[experimental] In (plasma radiation peak under electron bombardment, not energy loss): bulk plasmon energy = 11.8 eV
[experimental] Ge (most intense loss band): bulk plasmon energy = 17 eV
[experimental] Si (at zero wave vector): bulk plasmon energy = 16.9 eV
[experimental] Al2O3 (film, oxide layer on Al): bulk plasmon energy = 24.4 eV
[experimental] Mn (film, average over primary energies): bulk plasmon energy = 21.7 eV
[experimental] Pt: bulk plasmon energy = 35 eV
[experimental] Cs (film, screened plasma energy, from optical measurements): bulk plasmon energy = 2.87 eV
[experimental] TaSe2 (P63/mmc, 2H, low-energy conduction-electron plasmon): bulk plasmon energy = 1.05 eV
[experimental] Hg (solid): bulk plasmon energy = 6.3 eV
[experimental] Al (bulk plasmon, from Al 2s loss peaks): bulk plasmon energy = 15.2 eV
[experimental] Ca (averaged over plasmon momenta, slightly above long-wavelength limit): bulk plasmon energy = 8.8 eV
[experimental] Si (after Ar ion bombardment cleaning, 442 eV reflected beam): bulk plasmon energy = 16.3 eV